Laboratory data

According to lab measurements, Fe (Im-3m, α, line through highest measured values, data widely scattered, for H) has a diffusion prefactor D0 of 0.0004 cm²/s. In the laboratory, Mn0.015Zr0.985 (polycrystal, for Zr, 1173 to 1473 K) shows a diffusion prefactor D0 of 0.000217 cm²/s. According to lab measurements, Au (for Au, 700 to 1050 K) has a diffusion prefactor D0 of 0.091 cm²/s. According to lab measurements, TiC0.970 (for C, 1723 to 2553 K) has a diffusion prefactor D0 of 6.98 cm²/s. In the laboratory, CoO (for Co, 1073 to 1573 K) shows a diffusion prefactor D0 of 0.0022 cm²/s. In the laboratory, Tl (α, for Tl, in the basal plane) shows a diffusion prefactor D0 of 0.4 cm²/s. In the laboratory, Cu0.983Sn0.017 (polycrystal, for Cu, 1005 to 1145 K) shows a diffusion prefactor D0 of 0.03 cm²/s. According to lab measurements, Ti (β, chemical diffusion, 0-10 at% Zr, for Zr, 1173 to 1573 K) has a diffusion prefactor D0 of 0.018 cm²/s. According to lab measurements, Ce (for Ce, 801 to 965 K) has a diffusion prefactor D0 of 0.55 cm²/s. According to lab measurements, Nb (Im-3m, bcc, second term of two-exponential fit, for Nb, 1353 to 2693 K) has a diffusion prefactor D0 of 3.7 cm²/s. According to lab measurements, Si (neutral-vacancy term, intrinsic, for Sb) has a diffusion prefactor D0 of 0.214 cm²/s. In the laboratory, ErPO4 (I41/amd, zircon structure, 3He, synthetic, for He) shows a diffusion prefactor D0 of 3640 cm²/s.